Experiment gives Fe (373 K) a linear thermal expansion coefficient of 12.7 10⁻⁶/K.